Measured properties

When Ni0.889Cr0.111 (90 Ni, 10 Cr, taken as weight percent, 373 K) is measured, the thermal conductivity is 18.9 W/(m K).